Measured properties

Experiment gives AgBiTe2 (LiFeO2 structure) a unit cell of a = 6.155 Å. Experiments find that CoTe (P63/mmc, NiAs type, nominal composition) has a unit cell of a = 3.89 Å. Experiments find that UGeO4 (I41/a, scheelite) has a unit cell of a = 5.08 Å, c = 11.23 Å. Experiments find that Ca(Ni0.33Nb0.67)O3 (perovskite) has a unit cell of a = 3.88 Å. Experiments find that Al (Fm-3m, fcc, 99.996% purity, 293 K) has a unit cell of a = 4.049 Å. Experiment gives Ni3Ge (Pm-3m, Cu3Au type) a unit cell of a = 3.567 Å. Experiment gives MnS (P63mc, powder, γ, wurtzite) a unit cell of a = 3.979 Å, c = 6.447 Å. Experiments find that YbB100 (cubic) has a unit cell of a = 23.422 Å. Experiment gives CaSO4 (anhydrite) a unit cell of a = 6.22 Å, b = 6.97 Å, c = 6.96 Å. Experiment gives K0.882Na0.118NbO3 (powder, orthorhombic) a unit cell of a = 5.685 Å, b = 3.957 Å, c = 5.723 Å. Experiment gives FeSO4 a unit cell of a = 5.26 Å, b = 8.012 Å, c = 6.452 Å. Experiments find that PbH2Mn3O8 (cesàrolite) has a unit cell of a = 2.811 Å, c = 20.386 Å. Experiments find that NiFe1.25Cr0.75O4 (Fd-3m, powder, spinel) has a unit cell of a = 8.324 Å. Experiment gives LiMn1.5Ga0.5O4 (Fd-3m, powder, spinel, nominal composition) a unit cell of a = 8.211 Å. Experiments find that KNiF3 (cubic) has a unit cell of a = 4.018 Å. Experiment gives Mg3Si4O10(OH)2 (powder, talc 1Tc, triclinic cell, natural sample) a unit cell of a = 5.275 Å, b = 9.137 Å, c = 9.448 Å.